The energy gap is 2.2 eV for SnS2, 1.7 eV for AgGaSnSe4, 1.95 eV for TlGaSnSe4, 0 eV for La3Rh4Sn13, 0 eV for PdSn and 1.45 eV for Cs2SnAs2Se9.